Laboratory data

Measurements on ZrSiO4 (at 589 nm, zircon, natural gem, golden, Indo-China, greatest principal value) yield a refractive index of 1.985.

Measurements on Tl2Mn(SO4)2(H2O)6 (at 656.3 nm, least principal value) yield a refractive index of 1.5826.

Measurements on NaAlSi2O6 (at 589 nm, jadeite, natural jade, least principal value) yield a refractive index of 1.66.

By experiment, one obtains for Al2Be2(SiO4)2(OH)2 (P21/c, at 589 nm, euclase, least principal value) a refractive index of 1.652.

By experiment, one obtains for KAlSiO4 (at 589 nm, kaliophilite, along c, 298 K) a refractive index of 1.533.

By experiment, one obtains for Y2O3 (film) a refractive index of 1.79.

Measurements on LiMnPO4 (at 589 nm, middle principal value) yield a refractive index of 1.668.

Measurements on K2Pt(NO2)2Br2(H2O) (at 589 nm, greatest principal value, 298 K) yield a refractive index of 1.757.